Measured properties

composition & method & unit cell \\
\hline
Mn2GeO4 (α, olivine type) & experiment & a = 5.05 Å \\